Os (low temperature limit) by measurement -> Debye temperature 500 K
In (Debye fit near T = 0.3 theta, calorimetric) by measurement -> Debye temperature 140 K